CuLaPbS3
Band gap: 1.5 eV

CuIn2Se3.5
Band gap: 1.22 eV